By experiment, one obtains for MnFeSiO4 (knebelite, olivine type) a unit cell of a = 4.854 Å, b = 10.602 Å, c = 6.162 Å.
By experiment, one obtains for U3Bi4 (cubic) a unit cell of a = 9.35 Å.
By experiment, one obtains for EuIr2Ge2 (I4/mmm, CeAl2Ga2 type) a unit cell of a = 4.172 Å, c = 10.543 Å.
Measurements on CaTiSiO5 (titanite (sphene)) yield a unit cell of a = 6.55 Å, b = 8.7 Å, c = 7.43 Å.
By experiment, one obtains for U (α (A20), 298 K) a unit cell of a = 2.858 Å, b = 5.877 Å, c = 4.945 Å.
By experiment, one obtains for ZrSiO4 (I41/amd, powder, zircon, natural, slightly radiation-damaged, R200 size fraction) a unit cell of a = 6.607 Å, c = 6.009 Å.
By experiment, one obtains for NaYb(WO4)2 (I41/a, scheelite) a unit cell of a = 5.177 Å.
Measurements on Be5Fe (Fd-3m, C15, stable only above about 1000 C) yield a unit cell of a = 5.88 Å.
By experiment, one obtains for CuGdPbSe3 (orthorhombic) a unit cell of a = 10.687 Å, b = 4.086 Å, c = 13.443 Å.
By experiment, one obtains for NH4Cl (CsCl type, 88 K) a unit cell of a = 3.82 Å.
By experiment, one obtains for La2(SO4)3(H2O)9 (P63/m) a unit cell of c = 8.076 Å.
Measurements on HI (face-centred tetragonal, 123 K) yield a unit cell of a = 6.19 Å.
By experiment, one obtains for NaAlSi3O8 (plagioclase (albite), synthetic, triclinic) a unit cell of a = 8.171 Å, b = 12.872 Å, c = 7.108 Å.
Measurements on KHg (KHg type, triclinic) yield a unit cell of a = 6.59 Å, b = 6.76 Å, c = 7.06 Å.
Measurements on NaTmF4 (P-6, hexagonal, low-temperature) yield a unit cell of a = 5.953 Å, c = 3.494 Å.
By experiment, one obtains for GeTe (Fm-3m, NaCl type, 873 K) a unit cell of a = 6.02 Å.
Measurements on UOS (P4/nmm, PbFCl type) yield a unit cell of a = 3.843 Å, c = 6.694 Å.
By experiment, one obtains for Ca2Cu(UO2)(CO3)4(H2O)6 (voglite) a unit cell of a = 25.97 Å, b = 24.5 Å, c = 10.7 Å.
By experiment, one obtains for ZnTe (cubic, 300 K) a unit cell of a = 6.104 Å.
By experiment, one obtains for Pr5Co19B6 (P6/mmm, 298 K) a unit cell of c = 16.56 Å.
Measurements on TmGaZn7O10 (R-3m, (1,7)-type) yield a unit cell of a = 3.3 Å, c = 72.11 Å.
Measurements on Ca2Al2Si3O10(OH)2 (prehnite) yield a unit cell of a = 4.646 Å, b = 5.483 Å, c = 18.486 Å.
By experiment, one obtains for W3P (I-42m, α-V3S type) a unit cell of a = 9.858 Å, c = 4.8 Å.
Measurements on SrMoO4 (tetragonal) yield a unit cell of a = 5.39 Å, c = 12.02 Å.
Measurements on Ca(Fe0.5Nb0.5)O3 (monoclinic) yield a unit cell of a = 3.89 Å, b = 3.88 Å, c = 3.89 Å.
Measurements on Ca4Al2(OH)12(CO3)(H2O)5 (monocarbonate, ordered, triclinic cell) yield a unit cell of a = 5.775 Å, b = 8.469 Å, c = 9.923 Å.
Measurements on AlB12 (α-AlB12, tetragonal) yield a unit cell of a = 10.16 Å, c = 14.26 Å.
Measurements on CaAl(PO4)(OH)2(H2O) (foggite, orthorhombic) yield a unit cell of a = 9.27 Å.
Measurements on NH4F (P63mc, wurtzite (B4)) yield a unit cell of a = 4.441 Å, c = 7.173 Å.
By experiment, one obtains for (La0.99Eu0.01)2O2SO4 (powder, monoclinic) a unit cell of a = 14.307 Å, b = 4.27 Å, c = 8.358 Å.
Measurements on PaOBr3 yield a unit cell of a = 16.911 Å, b = 3.871 Å, c = 9.334 Å.
Measurements on In2TeO6 (hexagonal) yield a unit cell of a = 8.86 Å, c = 4.82 Å.